Values from experiment

[measured] ZrO2 (film, nanocrystalline, for O vacancy): defect level below the conduction band = 1.4 eV
[measured] GaP (one-electron center, thermal energy, for O, 0 K): defect level below the conduction band = 0.896 eV
[measured] Si (donor, (0/+), interstitial, for Cr): defect level below the conduction band = 0.22 eV
[measured] Si (electron-irradiated n-type, for oxygen-vacancy pair (A-center)): defect level below the conduction band = 0.174 eV
[measured] SiC (P63mc, 4H, donor, hexagonal site, approximate, P-implanted epilayer, for P): defect level below the conduction band = 0.053 eV
[measured] SnO2 (P42/mnm, rutile, donor, shallower of two levels, for O vacancy): defect level below the conduction band = 0.03 eV
[measured] InP (electron trap, as-grown LEC n-type, for O): defect level below the conduction band = 0.54 eV
[measured] Si (deep donor E3', bond-centred hydrogen, for H): defect level below the conduction band = 0.16 eV
[measured] Ge (acceptor, for Pt): defect level below the conduction band = 0.23 eV
[measured] Si (Fd-3m, diamond structure, donor, for P): defect level below the conduction band = 0.044 eV
[measured] SiC (P63mc, 4H, n-type, for threading screw dislocation core): defect level below the conduction band = 0.89 eV
[measured] Ge (donor, n-type, after Zr in-diffusion at 650-750 C in hydrogen, for Zr): defect level below the conduction band = 0.31 eV